compound, source, refractive index
"TiO2 (P42/mnm, at 589 nm, rutile, average over directions, 298 K)", measured, 2.72
NH4Sm(SO4)2(H2O)4 (n_y of biaxial crystal), measured, 1.547
"Al2O3 (at 589 nm, 6-coordinate polymorph)", measured, 1.766
(NH4)2Ru(NO)(OH)Cl4 (middle principal value), measured, 1.779
"Na0.784Ca0.216Al1.216Si2.784O8 (at 589 nm, low plagioclase (oligoclase), greatest principal value)", measured, 1.5467
"Y3Al5O12 (Ia-3d, garnet, Ce-doped, approximate, for 380-780 nm)", measured, 1.84
"Al2Be3Si6O18 (at 589 nm, beryl, morganite)", measured, 1.58
"K2Cr2O7 (P21/c, at 589 nm, β, greatest principal value)", measured, 1.891